Experimental results

According to lab measurements, B2O3 (amorphous, elastic) has a Debye temperature of 259 K. According to lab measurements, Ge (calorimetric, 210 K) has a Debye temperature of 365 K.